Experiment gives Cu9Ag5HgS8 (at 580 nm, balkanite, R1, polished section) a reflectance of 32.8 %.
Experiment gives Ag2Te (at 640 nm, hessite, Rg, higher principal reflectance) a reflectance of 43 %.
Experiments find that Zn (at 630 nm, in the basal plane) has a reflectance of 80 %.
Experiment gives Se (P3121, at 460 nm, trigonal, along c) a reflectance of 38.8 %.
Experiment gives Au0.451Ag0.549 (at 470 nm, 600 fine) a reflectance of 75.1 %.
Experiment gives Al (at 638 nm, in ultra-high vacuum) a reflectance of 91 %.
Experiment gives Si (at 1000 nm, wavelength approximate) a reflectance of 31.5 %.
Experiments find that Ag (at 700 nm, polished, near-normal incidence) has a reflectance of 96.1 %.
Experiments find that FeS2 (marcasite, in air, upper value of bireflectance) has a reflectance of 53.2 %.
Experiments find that FeO(OH) (Pnma, at 546 nm, goethite, R2, higher reflectance of anisotropic section, in air) has a reflectance of 17.5 %.
Experiments find that Al (film, at 500 nm) has a reflectance of 91.8 %.
Experiment gives PbS (Fm-3m, at 624 nm, galena) a reflectance of 42 %.
Experiment gives Sn (film, at 165.3 nm, evaporated on glass, near-normal incidence, 298 K) a reflectance of 42 %.
Experiments find that Ag (film, at 1000 nm, evaporated) has a reflectance of 98.9 %.
Experiment gives AgPbSbS3 (P21/c, at 580 nm, freieslebenite, R1, lower reflectance of anisotropic section) a reflectance of 36.2 %.
Experiments find that InAs (at 413.3 nm, derived from measured dielectric function) has a reflectance of 41.2 %.
Experiment gives Ag5SbS4 (at 546 nm, stephanite, orthorhombic, R1, lower of two polarised values) a reflectance of 28.2 %.
Experiment gives Ag4SeS (at 1000 nm, aguilarite, in air, unpolarised, mean of natural mineral) a reflectance of 27.5 %.
Experiments find that Cu2Se (at 400 nm, berzelianite, cubic, natural mineral) has a reflectance of 25.8 %.
Experiments find that UO2 (uraninite, visible light) has a reflectance of 17 %.
Experiment gives MnOOH (at 550 nm, manganite (γ), least principal value) a reflectance of 14.8 %.
Experiment gives Pd (at 600 nm) a reflectance of 61.5 %.
Experiments find that Cr (film, at 1500 nm, electroplated, 9° incidence, hemispherical collection, 298 K) has a reflectance of 68.1 %.
Experiments find that CuSbS2 (chalcostibite, white light (3050 K source), relative to pyrite 54.5%, mean over orientations, 298 K) has a reflectance of 40 %.
Experiment gives Pd (polycrystal, at 10000 nm, fcc, polished, approximate, read from a curve) a reflectance of 96 %.
Experiment gives Co (at 4000 nm, polished, near-normal incidence) a reflectance of 80.7 %.
Experiment gives Al (film, at 1000 nm, standard technical mirror layer, fresh) a reflectance of 93 %.
Experiment gives Bi2S3 (Pnma, at 400 nm, bismuthinite, R1, lower of two polarisations) a reflectance of 40.5 %.
Experiments find that Au0.687Ag0.313 (at 541 nm, 800 fine) has a reflectance of 83.1 %.
Experiment gives MnO(OH) (P21/c, at 589 nm, manganite, γ, minimum over polarisation) a reflectance of 16.4 %.
Experiments find that Cu2FeSnS4 (at 546 nm, stannite, natural mineral, Re' (apparent extraordinary ray)) has a reflectance of 26 %.
Experiment gives Zn (at 1060 nm, listed for 0.9-1.1 um band) a reflectance of 49 %.